Measured properties

formula	linear thermal expansion coefficient (experimental) [10⁻⁶/K]
Al6Si2O13 (ceramic, mullite, average)	4
Al2O3 (sapphire, below 500 C)	6.5
Si3N4 (amorphous, film, atmospheric-pressure CVD at 900 C)	4
TiO2 (273 to 773 K)	8.19
SiO2 (birefringent crystal, not fused silica, along c)	7.6
Cu (373 to 673 K)	18.16
Nb (mean, mostly over 0-100 C)	7.1
C (graphite, along c)	27.3
SiC (α, particles)	4.3
Se (hexagonal, 294 K)	37.1
SiO2 (amorphous)	0.55
PbZrO3 (600 K)	11
Fe0.741Pt0.259 (annealed)	-23.6
Zr (P63/mmc, α, hcp, along a, 294 K)	5.69
SiC (F-43m, polycrystal, 3C, CVD, 298 K)	2.2
MgFeNbO5 (pseudobrookite, Cmcm setting, along a, 293 to 793 K)	2.1
Al (commercial purity, grade L2)	24
Cr2O3 (ceramic, mean up to the stated temperature)	8.6
Al (polycrystal, cast, 99.7% Al, 293 to 373 K)	23.7
ZrSiO4	4.57
Fe (high-purity, 298 K)	11.76
MgF2 (P42/mnm, along c, 300 K)	14.2
Al2O3 (ceramic, listed as ambient, may be a mean to higher temperature)	8.1
Te	18
Ag (mean coefficient, 20 to 273 K)	14.8
CaZrO3 (mean over a temperature range)	10.5
Ni0.76Al0.24 (Pm-3m, L1_2, smoothed values, 500 K)	13.8
Pt (720 K)	10
Ni3Sn4 (298 K)	13.7
BeO (ceramic, mean)	9.54
Gd2Fe14B (P42/mnm, above Curie temperature (paramagnetic), along c)	12.5
MoSi2	8.73